CdS (along c) by measurement -> longitudinal speed of sound 4500 m/s
Na2CoGeO4 (orthorhombic, along [110]) by measurement -> longitudinal speed of sound 5690 m/s
H2O (ice, typical value) by measurement -> longitudinal speed of sound 4000 m/s
BN (P63mc, wurtzite, orientational average) by measurement -> longitudinal speed of sound 16000 m/s
Fe (polycrystal, electrolytic) by measurement -> longitudinal speed of sound 5950 m/s
SiO2 (amorphous, fused quartz) by measurement -> longitudinal speed of sound 5970 m/s
Sb (rhombohedral, 293 K) by measurement -> longitudinal speed of sound 3140 m/s
SiO2 (along z axis, along c) by measurement -> longitudinal speed of sound 6320 m/s
Fe (Im-3m, α) by measurement -> longitudinal speed of sound 5920 m/s
InAs0.91Sb0.09 (from longitudinal threshold on (100) surface, along [001]) by measurement -> longitudinal speed of sound 3480 m/s
BN (F-43m, polycrystal, cubic, sintered single-phase compact) by measurement -> longitudinal speed of sound 16400 m/s
Ti2SC (polycrystal) by measurement -> longitudinal speed of sound 8180 m/s
Ti (typical value) by measurement -> longitudinal speed of sound 6100 m/s